Reported measurements

compound, source, melting point [K]
Fe (δ (bcc)), experimental, 1810
ICN, experimental, 420